Experimental results

## SnMn2Te4 (orthorhombic)
Lab-measured results
unit cell: b = 8.147 Å

## Be2Mo (P63/mmc, C14)
Lab-measured results
unit cell: a = 4.448 Å, c = 7.31 Å

## Tb(OH)2Cl (1s monoclinic)
Lab-measured results
unit cell: c = 6.65 Å

## Cu9Sb2
Lab-measured results
unit cell: a = 10.85 Å, c = 8.62 Å

## C2.25FH0.09 (first-stage, hexagonal, average interlayer distance, after heating at 140 C in vacuum)
Lab-measured results
unit cell: c = 5.92 Å

## Ni0.1Zn0.9Fe2O4
Lab-measured results
unit cell: a = 8.41 Å

## Mg1.8Fe0.4Sn0.8O4 (Fd-3m, spinel, slowly cooled)
Lab-measured results
unit cell: a = 8.581 Å

## LaAlO3 (pseudo-cubic cell, substrate)
Lab-measured results
unit cell: a = 3.79 Å